Experimental results

AlB12 (tetragonal) by measurement -> density 2.6 g/cm³
CuPb(SO4)(OH)2 (linarite, calculated from X-ray cell) by measurement -> density 5.3 g/cm³
Re2B5 by measurement -> density 14 g/cm³
Pt5Se4 (P21/c, luberoite, calculated from X-ray cell) by measurement -> density 13 g/cm³
Cu2S (chalcocite, monoclinic) by measurement -> density 5.7 g/cm³
Cu0.676Zn0.324 (ordinary brass, given as specific gravity) by measurement -> density 8.4 g/cm³
NaBH3CN by measurement -> density 1.1 g/cm³
Mg(AsO3OH)(H2O)4 (Pbca, brassite, calculated from X-ray cell) by measurement -> density 2.3 g/cm³
Na2AlSi3O8(OH) (ussingite) by measurement -> density 2.5 g/cm³
(NH4)6(AuCl4)3Ag2Cl5 (Immm) by measurement -> density 3.2 g/cm³
Ba2NaNb5O15 (tetragonal tungsten bronze) by measurement -> density 5.4 g/cm³
Rh (293 K) by measurement -> density 12 g/cm³
(CeO2)0.89(Gd2O3)0.11 (ceramic) by measurement -> density 7.2 g/cm³
Mn (approximate average value, 277 K) by measurement -> density 7.4 g/cm³
BaAg (Pnma, FeB type) by measurement -> density 5.7 g/cm³
NH4Na(SO4)(H2O)2 (P212121, lecontite, from X-ray cell) by measurement -> density 1.7 g/cm³
As2S3 (monoclinic, 298 K) by measurement -> density 3.5 g/cm³
Al2O3 (R-3c, sapphire, synthetic, 293 K) by measurement -> density 4 g/cm³
CrB2 (P6/mmm, C32) by measurement -> density 5 g/cm³
Lu2Si2O7 (Ce-doped) by measurement -> density 6.2 g/cm³
Al2V10O28(H2O)22 (Cmme, powder, calculated from measured cell) by measurement -> density 2.2 g/cm³
Cu2ZnSnSe4 by measurement -> density 5.7 g/cm³
KAlSi2O6 (specific gravity) by measurement -> density 2.5 g/cm³
HfNbMoTaTiZr (bcc) by measurement -> density 9.9 g/cm³
C (amorphous, film, evaporated carbon) by measurement -> density 1.9 g/cm³
Ag0.96Pd0.04 by measurement -> density 11 g/cm³
Na2Mn(SeO4)2(H2O)2 (P21/c) by measurement -> density 3.2 g/cm³
Pb0.92La0.08(Zr0.65Ti0.35)0.98O3 (ceramic) by measurement -> density 7.8 g/cm³
Li4PuO5 (tetragonal) by measurement -> density 5.8 g/cm³
Ni (given as specific gravity) by measurement -> density 8.9 g/cm³
K2O (Fm-3m, fluorite) by measurement -> density 2.3 g/cm³
Pb4(SO4)(CO3)2(OH)2 (P21/c, leadhillite, calculated from X-ray cell) by measurement -> density 6.6 g/cm³